Measured properties

- Be (film, thin film; bulk not superconducting at ambient pressure): superconducting temperature (measured) 7 K
- Lu1.2Mo6Se8 (R-3, Chevrel phase): superconducting temperature (measured) 5.84 K
- K3C60 (Fm-3m, fcc, approximate value): superconducting temperature (measured) 19 K
- Ga (film, thin film): superconducting temperature (measured) 8.56 K
- YbGa1.31Si0.69 (P6/mmm, polycrystal, AlB2 type, onset, 90% of resistivity at 3 K, zero field): superconducting temperature (measured) 1.89 K
- V3Pd (Pm-3n, A15): superconducting temperature (measured) 0.08 K
- Na2CsC60 (fcc): superconducting temperature (measured) 12 K
- Ge2Y (C_c): superconducting temperature (measured) 3.8 K
- (Nb0.3Mo0.7)3Al (Pm-3n, Cr3Si type): superconducting temperature (measured) 2.73 K
- Ir4Sc5Si10 (Co4Sc5Si10 type (tP38)): superconducting temperature (measured) 8.46 K
- MoN (Fm-3m, film, B1, rf-sputtered, N-defective): superconducting temperature (measured) 11.5 K
- Tl2Ba2Ca2Cu3O10 (Tl-2223, approximate): superconducting temperature (measured) 108 K